Cs2Hg3S4 is a semiconductor whose gap is around 2.81 eV. With a gap of 1.5 eV, CrSBr is a semiconductor.